Reported measurements

According to lab measurements, Ta (473 K) has a Seebeck coefficient of -3.5 μV/K.
According to lab measurements, ZnSb (polycrystal, 1.3e+18 carriers per cm³, p-type) has a Seebeck coefficient of 375 μV/K.